Values from experiment

[measured] C (Fd-3m, diamond, neutral <100>-split self-interstitial, for C): interstitial migration energy = 1.6 eV
[measured] Si (boron-doped, hydrogen diffusing as protons, for H): interstitial migration energy = 0.5 eV
[measured] Si (impurity interstitial Al, p-type, without free-carrier injection, for Al): interstitial migration energy = 1.27 eV
[measured] Fe (α (bcc), self-interstitial, for Fe): interstitial migration energy = 0.3 eV
[measured] AgI (hexagonal, for Ag, in the basal plane): interstitial migration energy = 0.29 eV
[measured] Zr (for Zr): interstitial migration energy = 0.26 eV
[measured] Si (non-equilibrium interstitial impurity from ion implantation, for P): interstitial migration energy = 0.34 eV
[measured] Al (fcc, for Al): interstitial migration energy = 0.115 eV
[measured] Si (interstitial 3d impurity, migration enthalpy from diffusion, for Ti): interstitial migration energy = 1.79 eV
[measured] BaF2 (free interstitial, for F): interstitial migration energy = 0.77 eV
[measured] AgCl (enthalpy, collinear interstitialcy jump, for Ag): interstitial migration energy = 0.018 eV
[measured] ZnO (P63mc, wurtzite, for Zn): interstitial migration energy = 0.55 eV
[measured] Ni (Fm-3m, fcc, for He): interstitial migration energy = 0.35 eV
[measured] Si (for B): interstitial migration energy = 0.6 eV
[measured] Si (positively charged interstitial, neutron-irradiated, phosphorus-doped, for Si, along [110], 402 K): interstitial migration energy = 0.73 eV
[measured] Si (float-zone, He-implanted, for Si): interstitial migration energy = 0.078 eV
[measured] SrF2 (migration enthalpy, for F): interstitial migration energy = 1 eV
[measured] Nb (bcc, for Nb): interstitial migration energy = 0.115 eV
[measured] Ni (fcc, for Ni): interstitial migration energy = 0.15 eV
[measured] PbF2 (α, for F): interstitial migration energy = 0.45 eV
[measured] PbF2 (orthorhombic, for F): interstitial migration energy = 0.41 eV
[measured] Zr (α (hcp), self-interstitial, for Zr): interstitial migration energy = 0.3 eV
[measured] Au (approximate, after deformation at 77 K, for Au): interstitial migration energy = 0.15 eV
[measured] Si (self-interstitial, from unified metal diffusion and crystal growth defect data, for Si): interstitial migration energy = 0.3 eV
[measured] C (Fd-3m, diamond, self-interstitial, irradiated diamond, for C): interstitial migration energy = 1.6 eV
[measured] Fe (Im-3m, bcc, self-interstitial, stage I after low-temperature irradiation, for Fe): interstitial migration energy = 0.27 eV
[measured] Si (long-range migration of interstitial boron, for B): interstitial migration energy = 0.6 eV
[measured] Si (approximate value, for Fe): interstitial migration energy = 0.85 eV
[measured] Ge (doubly positive Ga interstitial, irradiated Ga-doped, in dark, from model assignment of annealing stage III, for Ga, 220 to 270 K): interstitial migration energy = 0.38 eV
[measured] Ag0.7Zn0.3 (self-interstitial in solid solution): interstitial migration energy = 0.41 eV
[measured] AgBr (collinear interstitialcy motion, for Ag): interstitial migration energy = 0.04 eV
[measured] BaF2 (for F): interstitial migration energy = 0.79 eV